As measured, TiC (polycrystal, 298 K) is found to have a Young's modulus of 421 GPa.